Experiments find that Be2C (mean from room temperature to an upper limit within 540-980 C) has a linear thermal expansion coefficient of 10 10⁻⁶/K. Experiment gives GaN (P63mc, film, wurtzite, on sapphire, along a, 700 to 750 K) a linear thermal expansion coefficient of 7.9 10⁻⁶/K. Experiments find that Nd (polycrystal, provisional value, 1000 K) has a linear thermal expansion coefficient of 11 10⁻⁶/K. Experiments find that SrSO4 (celestine, along c, 298 K) has a linear thermal expansion coefficient of 14.9 10⁻⁶/K. Experiments find that Au (soft, 273 to 373 K) has a linear thermal expansion coefficient of 14.2 10⁻⁶/K. Experiments find that SiC (P63mc, 6H, along a, 298 K) has a linear thermal expansion coefficient of 2.9 10⁻⁶/K. Experiments find that SiC (ceramic, hot-pressed) has a linear thermal expansion coefficient of 4.5 10⁻⁶/K. Experiment gives Al2O3 (mean value used for cooling from the upper temperature, 298 to 1373 K) a linear thermal expansion coefficient of 8.6 10⁻⁶/K.